Laboratory data

compound	electron mobility (measured) [cm²/(V s)]
GaAs (film, epitaxial MOCVD film, total impurities about 4e14 cm-3, 77 K)	139000